Values from experiment

compound & method & diffusion coefficient [cm²/s] \\
\hline
Zr (P63/mmc, α, for Fe, in the basal plane, 871 K) & experiment & 1e-08 \\